Q: What quadrupole splitting has been measured for SnBrF (for Sn)?
A: 0.96 mm/s.

Task: give the experimental result for Fe9O3(Si6O17)(OH)5 (P21/c, deerite, Fe2+, middle doublet; natural sample, minor Mg, Al, for Fe, 77 K).
Answer: quadrupole splitting 2.8 mm/s

Q: What quadrupole splitting has been measured for CaLaBaCu2.97Fe0.03O7 (P4/mmm, doublet E, Fe clusters in Cu(1) sites, for Fe, 298 K)?
A: 0.65 mm/s.

Task: give the experimental result for Sn2IF3 (for Sn).
Answer: quadrupole splitting 1.3 mm/s

Q: What quadrupole splitting has been measured for FePO4 (α, Fe(III) site, for Fe, 4.2 K)?
A: 0.65 mm/s.

Task: give the experimental result for Sn3(Fe(CN)6)4 (for Fe, 300 K).
Answer: quadrupole splitting 0.48 mm/s

Q: What quadrupole splitting has been measured for SnF2 (orthorhombic, for Sn, 80 K)?
A: 2.2 mm/s.

Q: What quadrupole splitting has been measured for BaFe10.5Mn1.5O19 (powder, hexaferrite, 2b site, magnetic sextet, for Fe, 300 K)?
A: 2 mm/s.

Task: give the experimental result for Pr2Fe14B (4c site, for Fe, 298 K).
Answer: quadrupole splitting 0.83 mm/s

Task: give the experimental result for Ca4Al2Fe2O10 (powder, brownmillerite, octahedral Fe3+, paramagnetic doublet, for Fe, 298 K).
Answer: quadrupole splitting 1.6 mm/s

Q: What quadrupole splitting has been measured for LaFe12B6 (18h site, read from figure, for Fe, 298 K)?
A: 0.36 mm/s.

Q: What quadrupole splitting has been measured for Sn2(NCS)F3 (for Sn, 80 K)?
A: 1 mm/s.

Task: give the experimental result for FeOOH (Pnma, goethite, paramagnetic state, above Néel temperature, for Fe).
Answer: quadrupole splitting 0.6 mm/s

Q: What quadrupole splitting has been measured for Yb5Fe2B6 (Fe2 on R 3a site, for Fe, 80 K)?
A: 0.21 mm/s.

Q: What quadrupole splitting has been measured for Gd5Ge2Si1.2Sn0.8 (Pnma, powder, orthorhombic Gd5Si4 type, 4(c) site, 21% area; magnetic splitting not resolved, for Gd, 4.2 K)?
A: 2 mm/s.

Q: What quadrupole splitting has been measured for FeS2 (Pa-3, powder, pyrite, natural pyrite in hot spring sediment, for Fe, 293 K)?
A: 0.6 mm/s.

Q: What quadrupole splitting has been measured for (Fe0.3V0.7)2O3 (Fe3+, for Fe)?
A: 0.1 mm/s.

Q: What quadrupole splitting has been measured for Fe2TiO5 (powder, pseudobrookite, orthorhombic, 8f site, prepared at 800 °C for 120 h, for Fe, 298 K)?
A: 0.92 mm/s.

Task: give the experimental result for FePO4 (P3121, α, for Fe, 78 K).
Answer: quadrupole splitting 0.63 mm/s

Q: What quadrupole splitting has been measured for Fe0.918C0.082 (martensite, Fe next-nearest neighbour to octahedral C, for Fe, 80 K)?
A: 0.04 mm/s.

Task: give the experimental result for Fe2O3 (R-3c, powder, hematite, for Fe, 298 K).
Answer: quadrupole splitting 0.21 mm/s

Q: What quadrupole splitting has been measured for FeSn2 (I4/mcm, CuAl2 type, for Sn)?
A: 0.85 mm/s.

Task: give the experimental result for BaFeSi4O10 (gillespite, square planar Fe2+ site, for Fe).
Answer: quadrupole splitting 0.51 mm/s

Task: give the experimental result for FeOCl (Pmmn, for Fe).
Answer: quadrupole splitting 0.92 mm/s

Task: give the experimental result for ZnFe2O4 (Fd-3m, normal spinel, bulk, for Fe).
Answer: quadrupole splitting 0.35 mm/s

Q: What quadrupole splitting has been measured for In2Te3 (for Te)?
A: 3.5 mm/s.

Q: What quadrupole splitting has been measured for Sn2Fe(CN)6 (for Sn, 120 K)?
A: 1.4 mm/s.

Q: What quadrupole splitting has been measured for Gd2Fe14B (4c site, for Fe, 298 K)?
A: 0.13 mm/s.

Q: What quadrupole splitting has been measured for Fe9(PO4)O8 (Fe(5) tetrahedral Fe(II), fit model I, for Fe, 292 K)?
A: 1.9 mm/s.

Task: give the experimental result for Nd1.107Fe4B4 (for Fe, 300 K).
Answer: quadrupole splitting 0.58 mm/s

Q: What quadrupole splitting has been measured for Fe3(PO4)2(H2O)8 (vivianite, Fe2+, Fe(2) site, for Fe, 298 K)?
A: 3 mm/s.

Task: give the experimental result for Fe3O4 (magnetite, low-temperature (below Verwey transition), octahedral Fe3+(I) site, for Fe, 78 K).
Answer: quadrupole splitting 0.5 mm/s